By experiment, one obtains for K2Ni(SO4)2(H2O)6 (P21/c, Tutton's salt, shortest of three distances, for Ni-O) a bond length of 2.02 Å. By experiment, one obtains for Co3BO5 (Pbam, ludwigite, for B-O) a bond length of 1.391 Å. By experiment, one obtains for K (for K-K, 78 K) a bond length of 4.544 Å. By experiment, one obtains for Ni3S2 (R32, for Ni-S) a bond length of 2.28 Å.